Values from experiment

Fe (498 K) by measurement -> thermal conductivity 60 W/(m K)
TiO2 (bulk) by measurement -> thermal conductivity 7.4 W/(m K)
Cu0.893Ni0.107 (composition converted from weight %, 373.15 K) by measurement -> thermal conductivity 75.6 W/(m K)
CdTe (300 K) by measurement -> thermal conductivity 5.9 W/(m K)
Pb (223 K) by measurement -> thermal conductivity 35.7 W/(m K)
CrB2 (298 K) by measurement -> thermal conductivity 22.38 W/(m K)
SiC by measurement -> thermal conductivity 200 W/(m K)
MgO (periclase, synthetic, 298 K) by measurement -> thermal conductivity 46 W/(m K)
Ag (1000 K) by measurement -> thermal conductivity 376 W/(m K)
Nb (1400 K) by measurement -> thermal conductivity 71 W/(m K)
La2Zr2O7 (Fd-3m, ceramic, pyrochlore, 1073 K) by measurement -> thermal conductivity 1.6 W/(m K)
Sn17Zn7P22Br8 (polycrystal, 3.4e+17 carriers per cm³, hot-pressed pellet, total, 298 K) by measurement -> thermal conductivity 1.3 W/(m K)
Cu (metallurgical copper, 300 K) by measurement -> thermal conductivity 390 W/(m K)
TiB2 (ceramic, hot-pressed at 1700 °C, no additive, 873 K) by measurement -> thermal conductivity 67.5 W/(m K)
Ag (473 K) by measurement -> thermal conductivity 415 W/(m K)
Si3N4 (ceramic, β, textured tape-cast, along grain alignment, 5 mass% Y2O3 additive, annealed 2123 K, along x) by measurement -> thermal conductivity 121 W/(m K)
Nb2AlC (211 MAX phase, 298 K) by measurement -> thermal conductivity 20 W/(m K)
Mg (600 K) by measurement -> thermal conductivity 149 W/(m K)
CaSO4 (anhydrite, orthorhombic, tensor component k33, 298 K) by measurement -> thermal conductivity 5.9 W/(m K)
ZrO2 (ceramic, approximate, 298 K) by measurement -> thermal conductivity 3 W/(m K)
SiO2 (α-quartz, along c, 273 K) by measurement -> thermal conductivity 11.42 W/(m K)
MgO (1200 K) by measurement -> thermal conductivity 8 W/(m K)
Mg (83 K) by measurement -> thermal conductivity 186.08 W/(m K)
Zn (solid phase) by measurement -> thermal conductivity 100 W/(m K)
ZrH1.85 (298 K) by measurement -> thermal conductivity 32 W/(m K)
Yb0.06Y2.94Al5O12 (298 K) by measurement -> thermal conductivity 8.6 W/(m K)
U3Bi4 (300 K) by measurement -> thermal conductivity 19 W/(m K)
SiO2 (quartz, along c, 373 K) by measurement -> thermal conductivity 9.03 W/(m K)
Ag (293 K) by measurement -> thermal conductivity 426.77 W/(m K)
Bi2S2.52Se0.29Cl0.19 (polycrystal, orthorhombic, lattice part, textured, perpendicular to pressing direction, >90% dense, 298 K) by measurement -> thermal conductivity 0.5235 W/(m K)
YbTe (lattice part, approximate, 300 K) by measurement -> thermal conductivity 2.01 W/(m K)
Cu (fcc) by measurement -> thermal conductivity 391 W/(m K)